Measured properties

Experiments find that ZnS (F-43m, sphalerite, 1-5% Fe impurity, doublet, relative to metallic iron, for Fe, 77 K) has an isomer shift of 0.66 mm/s.